Task: give the experimental result for (NH4)2SO4 (paraelectric, orthorhombic Pnam, 298 K).
Answer: unit cell a = 7.783 Å, b = 10.594 Å, c = 5.975 Å

Q: What unit cell has been measured for Cu3As (hexagonal)?
A: a = 7.088 Å, c = 7.232 Å.

Q: What unit cell has been measured for LuB12 (Fm-3m, UB12 type, 78 K)?
A: a = 7.461 Å.

Q: What unit cell has been measured for Cu0.213Cr0.752Fe2.035O4 (Fd-3m, powder, spinel, 298 K)?
A: a = 8.391 Å.

Q: What unit cell has been measured for Ag7SnS5I (cubic)?
A: a = 10.828 Å.

Q: What unit cell has been measured for Pb3SO6 (γ, orthorhombic, 973 K)?
A: a = 9.69 Å.

Task: give the experimental result for Tm3Ni13B2 (P6/mmm, 298 K).
Answer: unit cell c = 10.865 Å

Task: give the experimental result for Ti0.9V0.1C0.35 (fcc).
Answer: unit cell a = 4.284 Å